YPd2Pb is a metallic conductor, and has no gap. The gap of NbPbS3 is 0 eV, as it is metallic.